formula	bulk modulus (experimental) [GPa]
Hf3N4 (cubic (c-Hf3N4))	227
HoBa2Cu3O7 (powder, oxygen-deficient O7-δ)	167
B2O3 (amorphous, adiabatic)	13
Si3N4 (ceramic, β, hot-pressed, textured)	234